Experiments find that C (monolayer, graphene, in the basal plane) has a Young's modulus of 1000 GPa.

Experiments find that BeO (ceramic, dense-sintered, 1523 K) has a Young's modulus of 107.87 GPa.

Experiments find that Al2O3 (sapphire) has a Young's modulus of 390 GPa.

Experiments find that SiC has a Young's modulus of 466 GPa.

Experiments find that Au (from single-crystal elastic compliances, along [111], 298 K) has a Young's modulus of 117 GPa.

Experiments find that Si ((100) face, 50 nm peak indentation depth) has a Young's modulus of 165 GPa.

Experiments find that SrF2 has a Young's modulus of 84 GPa.

Experiment gives Al2O3 (R-3c, α (corundum), along c, 1273 K) a Young's modulus of 386 GPa.

Experiment gives Si3N4 (ceramic, extrapolated to zero porosity, 298 K) a Young's modulus of 276 GPa.

Experiments find that BN (ceramic, hexagonal, hot-pressed, parallel to pressing, 1273 K) has a Young's modulus of 11.03 GPa.

Experiments find that SiC (ceramic, about 5% porosity) has a Young's modulus of 470 GPa.

Experiments find that SiO2 (amorphous, 298 K) has a Young's modulus of 78 GPa.

Experiments find that Si3N4 (amorphous, film, LPCVD at 800 C, about 5 at.% H) has a Young's modulus of 300 GPa.

Experiments find that ZnAl2O4 (ceramic) has a Young's modulus of 230 GPa.

Experiment gives Mg a Young's modulus of 42.4 GPa.

Experiment gives Al2O3 (continuous fibre, tensile, along fibre axis) a Young's modulus of 379 GPa.